{"formula": "Pr2O3 (for Pr)", "source": "lab-measured", "effective paramagnetic moment [μB]": 3.59}
{"formula": "Nd0.87Co4Sb9.94Ge2.28 (polycrystal, filled skutterudite, modified Curie-Weiss fit, 4-300 K, for Nd)", "source": "lab-measured", "effective paramagnetic moment [μB]": 3.12}
{"formula": "Ti10O19 (average per Ti atom, above the transition up to 500 K, temperature-independent term subtracted, for Ti)", "source": "lab-measured", "effective paramagnetic moment [μB]": 0.738}
{"formula": "TiOCl (FeOCl type, from susceptibility at 298 K, not Curie-Weiss fit, for Ti, 298 K)", "source": "lab-measured", "effective paramagnetic moment [μB]": 0.98}
{"formula": "Cr(NH3)2SO4 (for Cr, 295 K)", "source": "lab-measured", "effective paramagnetic moment [μB]": 4.69}
{"formula": "TmNi2B2C (for Tm, along c, 200 to 300 K)", "source": "lab-measured", "effective paramagnetic moment [μB]": 7.51}
{"formula": "CoCl2 (Curie-Weiss fit above about 30 K, for Co)", "source": "lab-measured", "effective paramagnetic moment [μB]": 5.29}
{"formula": "Co0.99Ni0.01Sb3 (polycrystal, per Ni, undoped CoSb3 susceptibility subtracted, for Ni)", "source": "lab-measured", "effective paramagnetic moment [μB]": 1.735}
{"formula": "CeNi5 (for Ce)", "source": "lab-measured", "effective paramagnetic moment [μB]": 2.65}
{"formula": "GdAg2Si2 (for Gd)", "source": "lab-measured", "effective paramagnetic moment [μB]": 7.98}
{"formula": "Gd3Rh2 (high-temperature phase, unannealed, for Gd)", "source": "lab-measured", "effective paramagnetic moment [μB]": 7.9}
{"formula": "GdCo4B4 (for Gd)", "source": "lab-measured", "effective paramagnetic moment [μB]": 8.06}
{"formula": "VCl2 (P-3m1, CdI2 type, for V)", "source": "lab-measured", "effective paramagnetic moment [μB]": 3.96}
{"formula": "PrRu4Sb12 (Im-3, filled skutterudite, for Pr)", "source": "lab-measured", "effective paramagnetic moment [μB]": 3.58}
{"formula": "RbO2 (tetragonal, per O2- superoxide ion, for O)", "source": "lab-measured", "effective paramagnetic moment [μB]": 1.89}
{"formula": "KO2 (per O2 superoxide ion, not per O atom, for O)", "source": "lab-measured", "effective paramagnetic moment [μB]": 2.04}